Values from experiment

Cu3Au (cubic, ordered, for Cu-Cu) | measured | bond length 2.65 Å
CrF2 (distorted rutile, 4 short bonds of distorted octahedron, for Cr-F) | measured | bond length 2 Å
DyMn2Si2 (I4/mmm, ThCr2Si2 type, for Si-Si) | measured | bond length 2.687 Å
Y0.8Pr0.2Ba2Cu3O7 (orthorhombic, Pr-O(3) bond, shared Y/Pr site, for Pr-O) | measured | bond length 2.397 Å
KAl2(AlSi3O10)(OH)2 (C2/c, muscovite, mean, 12-coordinate K, for K-O) | measured | bond length 3.1 Å
Mo3Si (Pm-3n, A15, for Mo-Mo) | measured | bond length 2.45 Å
CsH3(SeO3)2 (phase I, shortest Cs-O contact, Cs-O(5), for Cs-O, 298 K) | measured | bond length 3.123 Å
NaBr (for Na-Br, 300 K) | measured | bond length 2.9871 Å
Rb2Pd(CN)4(H2O) (Pnna, mean, for Pd-C) | measured | bond length 2.01 Å
Zn0.836Mg0.164Fe(SO4)2(OH)(H2O)7 (zincobotryogen, mean over Fe(2)O6 octahedron, for Fe-O) | measured | bond length 2.001 Å
Rb2O2 (for Rb-O) | measured | bond length 2.85 Å
La(Fe0.85Al0.15)13 (amorphous, for Fe-Fe) | measured | bond length 2.54 Å
S4N2 (P42nm, shorter of two S-N bonds, for S-N, 278 K) | measured | bond length 1.56 Å
Tl2Fe3S4 (Ibam, Cs2Mn3S4 type, for Fe-Fe) | measured | bond length 2.72 Å
SrSO4 (Pnma, celestite, mean of 4 distances, for S-O) | measured | bond length 1.474 Å
USi2 (P6/mmm, β, hexagonal, for U-Si) | measured | bond length 3.01 Å
KFeS2 (C2/c, longer of two distances, for Fe-S) | measured | bond length 2.237 Å
Cu7S4 (anilite, Cu(2) site, two bonds, for Cu-S) | measured | bond length 2.31 Å
Zr (hcp, for Zr-Zr, 298 K) | measured | bond length 3.2 Å
Nd (Im-3m, bcc, high-temperature phase, stable above 868 C, for Nd-Nd) | measured | bond length 3.58 Å
Hg2F2 (for Hg-F) | measured | bond length 2.14 Å
K5ThF9 (Cmc21, average over coordination shell, for Th-F) | measured | bond length 2.33 Å
Cd(Hg2)2Hg3O4(CrO4)2 (P-1, mean over CdO6 octahedron, for Cd-O) | measured | bond length 2.29 Å
CsAl(SO4)2(H2O)12 (water-sulfate bond with O...O 2.82 A, for O-H) | measured | bond length 0.94 Å